{"formula": "BN (polycrystal, hexagonal, compression-annealed pyrolytic, 2.18 g/cm3, 2 deg mosaic spread, in the basal plane, 298 K)", "source": "experimental", "thermal conductivity [W/(cm K)]": 3.9}
{"formula": "Mg2SiO4 (ceramic, forsterite, 4.4% porosity, fired with clay and BaCO3 additions, 658.2 K)", "source": "experimental", "thermal conductivity [W/(cm K)]": 0.0477}